Values from experiment

Si3N4 (whisker, along its axis) | measured | Young's modulus 350 GPa